Experimental results

(Mg0.1Hf0.9)1.05Nb(PO4)3 (R-3c, NASICON type, for Mg) by measurement -> activation energy of ionic conduction 0.66 eV
Na2S2O3 (II (trigonal), for Na) by measurement -> activation energy of ionic conduction 0.7 eV
BaTiO3 (ceramic, extrinsic, 2% Ca acceptor-doped, approximate value, for O) by measurement -> activation energy of ionic conduction 1 eV
LiTaO3 (in air, from fit of conductivity times T, for Li, 673 to 973 K) by measurement -> activation energy of ionic conduction 1.35 eV
Li4SnS4 (orthorhombic, for Li) by measurement -> activation energy of ionic conduction 0.41 eV
La0.9Sr0.1Ga0.8Mg0.2O2.85 (R3c, for O) by measurement -> activation energy of ionic conduction 0.7 eV
(ZrO2)0.945(Sc2O3)0.05(CeO2)0.005 (ceramic, approximate value, >98% dense, for O) by measurement -> activation energy of ionic conduction 0.8 eV
(ZrO2)0.89(Sc2O3)0.10(CeO2)0.01 (ceramic, approximate value, >98% dense, for O) by measurement -> activation energy of ionic conduction 0.7 eV
Na2Zr2SiP2O12 (R-3c, NASICON, rhombohedral, for Na, 295 K) by measurement -> activation energy of ionic conduction 0.37 eV
KF (extrinsic, low-temperature region, for K) by measurement -> activation energy of ionic conduction 0.91 eV
Sr8Nd2(PO4)4(SiO4)2F2 (ceramic, apatite, total conductivity, from ln(sigma T), porous sintered pellet, for F, 673 to 1073 K) by measurement -> activation energy of ionic conduction 0.91 eV
NaAl11O17 (2-D conductivity, for Na) by measurement -> activation energy of ionic conduction 0.17 eV
La10Si5.8Fe0.2O26.9 (P63/m, apatite, for O, 673 to 823 K) by measurement -> activation energy of ionic conduction 0.96 eV
Li0.5Na0.5Al11O17 (β-alumina, mixed Li and Na mobile ions, annealed, nominal 50% Li exchange, ideal formula) by measurement -> activation energy of ionic conduction 0.27 eV
(ZrO2)0.9(Yb2O3)0.1 (from conductivity in air, for O, 923 to 1093 K) by measurement -> activation energy of ionic conduction 1 eV
LiCl (polycrystal, high-temperature region, 673 to 823 K) by measurement -> activation energy of ionic conduction 1.42 eV